Values from experiment

| composition | bond length [Å], lab-measured |
|---|---|
| SiO2 (coesite, mean over SiO4 tetrahedron, Si1 site, for Si-O) | 1.609 |
| NaNO2 (Imm2, III, refinement including rotational motion, for N-O, 423 K) | 1.267 |
| H2O (Fd-3m, ice Ic, for O-O) | 2.75 |
| Cs3Br3(H3O)(HBr2) (mean, 9-coordinated Cs, for Cs-Br) | 3.72 |